formula & method & longitudinal speed of sound [km/s] \\
\hline
Si (along [110]) & experiment & 9.2 \\
Mg0.86Fe0.14SiO3 (orthopyroxene, along [001]) & experiment & 7.9 \\
TlBr0.42I0.58 (KRS-5) & experiment & 2.1 \\
Na2Al2Si3O10(H2O)2 (natrolite, quasi-longitudinal, along [011]) & experiment & 6.6 \\
K (along [100], 190 K) & experiment & 2.2 \\
Zn4Si2O7(OH)2(H2O) (Imm2, hemimorphite, isotropic aggregate, Hashin-Shtrikman average, 298 K) & experiment & 5.6 \\
ZnSe & experiment & 4.6 \\
(Mg0.91Fe0.085)2SiO4 (olivine, Hill average of single-crystal constants, 298 K) & experiment & 8.5 \\
CdTiO3 (polycrystal, perovskite structure, bulk density 6.331 g/cm3) & experiment & 7.2 \\
Be3Al2Si6O18 (P6/mcc, beryl, sample of density 2.724 g/cm3, Hill average from single-crystal elastic constants, 298 K) & experiment & 10 \\
CaF2 (Fm-3m, fluorite) & experiment & 6.7 \\
Ta2O5 (film, textured polycrystalline sputtered film) & experiment & 4.8 \\
MgO (along [001], 296 K) & experiment & 9.1 \\
TiB2 (ceramic, sample density 4.36 g/cm3) & experiment & 11 \\
CaMoO4 (tetragonal, Hill average of single-crystal constants, adiabatic, 298 K) & experiment & 5.6 \\
Mg1.8Fe0.2SiO4 (olivine, isotropic average, from elastic constants, 1500 K) & experiment & 7.7 \\